{"formula": "MoOPO4 (P4/n, shortest Mo-O(1) bond, for Mo-O)", "source": "measured", "bond length [Å]": 1.7}
{"formula": "Tl2(Ba0.85Sr0.15)2Ca2Cu3O9.73 (I4/mmm, powder, Cu1-O1 in-plane, Tl site about 10% deficient, for Cu-O)", "source": "measured", "bond length [Å]": 1.9}
{"formula": "XeF4 (P21/c, monoclinic, for Xe-F)", "source": "measured", "bond length [Å]": 1.9}
{"formula": "Na (for Na-Na, 5 K)", "source": "measured", "bond length [Å]": 3.7}
{"formula": "KAlSiO4 (P63, kalsilite, mean of T2 tetrahedron, for Si-O)", "source": "measured", "bond length [Å]": 1.6}
{"formula": "CuI (4-coordinated, for Cu-I)", "source": "measured", "bond length [Å]": 2.6}
{"formula": "Cu4Mn3Bi4 (Fm-3m, powder, for Cu-Cu, 80 K)", "source": "measured", "bond length [Å]": 2.5}
{"formula": "Y2Ti2O7 (Fd-3m, pyrochlore, shorter of two Y-O distances, for Y-O)", "source": "measured", "bond length [Å]": 2.2}